Task: give the experimental result for Ge (3d3/2, for Ge).
Answer: core-level binding energy 29 eV

Task: give the experimental result for Cu (2p3/2, monochromatic Al K-alpha, calibration reference value, for Cu).
Answer: core-level binding energy 932.62 eV

Q: What core-level binding energy has been measured for CdO (O 1s, average of database entries, for O)?
A: 529.6 eV.

Task: give the experimental result for Bi2S3 (Pnma, polycrystal, 4f5/2; lightly CuCl2-doped sample, Bi at grain boundaries, for Bi).
Answer: core-level binding energy 163.9 eV

Q: What core-level binding energy has been measured for NiF2 (2p3/2, for Ni)?
A: 857.4 eV.

Q: What core-level binding energy has been measured for NiCl2 (Ni 2p3/2, literature value shifted by -0.5 eV to align C 1s reference, for Ni)?
A: 854.8 eV.

Q: What core-level binding energy has been measured for Sn3O4 (powder, triclinic, 3d5/2, overall peak, C 1s at 284.8 eV, for Sn)?
A: 486.4 eV.

Task: give the experimental result for TiO2 (Ti 2p3/2, for Ti).
Answer: core-level binding energy 459.1 eV

Q: What core-level binding energy has been measured for Co30Cr20Ni20Mo20Ti10 (film, 2p3/2, C 1s set to 284.6 eV, for Ni)?
A: 852.7 eV.

Q: What core-level binding energy has been measured for InCl (3d5/2, for In)?
A: 444.8 eV.

Task: give the experimental result for Ta2O5 (film, 4f5/2, surface oxide on Ta film, for Ta).
Answer: core-level binding energy 28 eV

Task: give the experimental result for As2O3 (3d, for As).
Answer: core-level binding energy 44.9 eV

Q: What core-level binding energy has been measured for Pt (4f5/2, for Pt)?
A: 74.5 eV.

Task: give the experimental result for Si (film, 2p, approximate, strained Si on relaxed SiGe, under oxynitride after Ar ion etching, for Si).
Answer: core-level binding energy 98.8 eV

Task: give the experimental result for TiO2 (2p3/2, for Ti).
Answer: core-level binding energy 458.4 eV

Q: What core-level binding energy has been measured for BN (powder, hexagonal, B 1s, B-N component, in unmilled Si/graphite/h-BN powder mixture, for B)?
A: 190.5 eV.

Task: give the experimental result for Y (3p3/2, for Y).
Answer: core-level binding energy 299.3 eV

Task: give the experimental result for YPt2Al3 (Cmmm, Pt 4f7/2, for Pt).
Answer: core-level binding energy 70.6 eV

Q: What core-level binding energy has been measured for MgO (Mg 2p, for Mg)?
A: 50.5 eV.

Q: What core-level binding energy has been measured for Cr2O3 (2p1/2, referenced to adventitious C 1s = 284.6 eV, for Cr)?
A: 586.1 eV.

Q: What core-level binding energy has been measured for Ge (2p3/2, from valence band top, for Ge)?
A: 1217 eV.

Q: What core-level binding energy has been measured for Ta (4d5/2, for Ta)?
A: 227 eV.

Task: give the experimental result for Nb (2p1/2, for Nb).
Answer: core-level binding energy 2462.5 eV

Task: give the experimental result for La (4p1/2, for La).
Answer: core-level binding energy 210 eV